compound, source, density [g/cm³]
"Pb8Cd(BO3)6 (R-3, X-ray density)", lab-measured, 7.159
B (tetragonal T-192), lab-measured, 2.36
"BaNa2Al4Si4O16 (Ibam, banalsite)", lab-measured, 3.065
"IrBiSe (pyrite type, ordered, 298 K)", lab-measured, 12.82
"BPO4 (tetragonal, X-ray density, hydrothermally grown)", lab-measured, 2.807
NbSi2 (hexagonal), lab-measured, 5.5
"As2O3 (Fd-3m, arsenolite, X-ray density from cell volume)", lab-measured, 3.87
"WSi2 (I4/mmm, C11b)", lab-measured, 9.9
"KLiMn2Si4O12 (norrishite, printed as specific gravity)", lab-measured, 3.26
"Zn3(AsO4)2(H2O)8 (C2/m, koettigite, natural crystal, some Co and Ni for Zn)", lab-measured, 3.33
"La (P63/mmc, α, dhcp)", lab-measured, 6.146
V (near STP), lab-measured, 6
K3Cr(NCS)6(H2O)4, lab-measured, 1.71
"AgBi3S5 (C2/m, pavonite, X-ray density from cell)", lab-measured, 6.79
"SrCO3 (Pnma, strontianite, aragonite type)", lab-measured, 3.78
"FeSe2 (Pnnm, ferroselite, calculated from unit cell)", lab-measured, 7.07